{"formula": "MgSiO3 (at 589 nm, enstatite (orthorhombic), natural colourless gem, Mg-rich, middle principal value)", "source": "lab-measured", "refractive index": 1.661}
{"formula": "NiSO4(H2O)6 (at 589 nm, tetragonal, relative to air, in the basal plane)", "source": "lab-measured", "refractive index": 1.5099}
{"formula": "Ag (film, at 500 nm)", "source": "lab-measured", "refractive index": 0.05}
{"formula": "Al2O3 (R-3c, sapphire, visible light)", "source": "lab-measured", "refractive index": 1.77}
{"formula": "ZnO", "source": "lab-measured", "refractive index": 1.94}
{"formula": "PbSO3 (at 589 nm, scotlandite, middle principal value)", "source": "lab-measured", "refractive index": 2.04}
{"formula": "Na2CaSi20Al4O48(H2O)14 (at 589 nm, mordenite, middle principal value)", "source": "lab-measured", "refractive index": 1.477}
{"formula": "(NH4)AlSi3O8(H2O)0.5 (at 589 nm, buddingtonite, greatest principal value)", "source": "lab-measured", "refractive index": 1.534}
{"formula": "KNO3 (at 687 nm, orthorhombic, least principal value)", "source": "lab-measured", "refractive index": 1.3328}
{"formula": "K2(UO2)2(VO4)2(H2O)3 (P21/c, at 589 nm, carnotite, least principal value)", "source": "lab-measured", "refractive index": 1.75}
{"formula": "BaAl2Si2O8 (at 589 nm, celsian, natural mineral, 95 mol% celsian, least principal value)", "source": "lab-measured", "refractive index": 1.58}
{"formula": "CaMg(CO3)2 (at 589 nm, dolomite, in the basal plane)", "source": "lab-measured", "refractive index": 1.682}